Laboratory data

compound	Néel temperature (measured) [K]
GdMn2O5 (approximate; onset of incommensurate order, commensurate below about 33 K)	40
CeCoGe3 (highest of three antiferromagnetic transitions)	20